Laboratory data

| compound | superconducting temperature [K], measured |
|---|---|
| URu2Si2 | 1.2 |
| Bi2Sr2CuO6 (Cccm, approximate maximum value) | 10 |